Values from experiment

| compound | saturation moment per atom [μB], measured |
|---|---|
| Co2MnGe (bulk) | 1.3 |
| GdCo4Cu (4.2 K) | 0.077 |
| Co2MnSi (Fm-3m, L2_1) | 1.3 |
| NiFe0.25Al1.75O4 (slowly cooled from 1400 C) | 0.01 |
| Tb | 9.3 |
| MnSi (P213, B20) | 0.21 |
| Fe0.895Au0.105 (extrapolated to 0 K) | 2 |
| Tb | 9.3 |
| YFe2 | 0.97 |
| Fe0.48Rh0.52 (Pm-3m, polycrystal, CsCl type, high-temperature ferromagnetic phase, extrapolated to 0 K with Brillouin function; antiferromagnetic below 350 K) | 1.9 |
| Na2CoFeF7 (spontaneous moment, extrapolated to 0 K) | 0.11 |
| Pt0.9913Fe0.0087 | 0.054 |
| TbAl1.92Ni0.08 (4.2 K) | 2.7 |
| LaCo12B6 (R-3m, at 2 T, 4 K) | 0.28 |
| Co2HfGa (Heusler) | 0.15 |
| La0.7Sr0.3MnO3 (measured at 90 K, not extrapolated to 0 K, 90 K) | 0.74 |